Experimental results

- SrTiO3 (Pm-3m, cubic perovskite, 298 K): density (measured) 5.2 g/cm³
- Zn(NO3)2(H2O)6: density (measured) 1.9 g/cm³
- K3Co(CN)6 (monoclinic crystals): density (measured) 1.9 g/cm³
- Cu(NO3)2(H2O)3 (rhombohedral, 298 K): density (measured) 2.3 g/cm³
- NaI (cubic, thallium-doped): density (measured) 3.7 g/cm³
- CrO2: density (measured) 4.9 g/cm³
- Ta2O5 (α (high-temperature)): density (measured) 8.4 g/cm³
- Eu(IO3)3 (calculated X-ray density): density (measured) 5.7 g/cm³
- AlSb (F-43m, zincblende, solid at the melting point, 1353 K): density (measured) 4.2 g/cm³
- NbP (α-NbP): density (measured) 6.4 g/cm³
- Mg3Al2Si3O12 (298 K): density (measured) 3.6 g/cm³
- TiO2 (akaogiite): density (measured) 4.7 g/cm³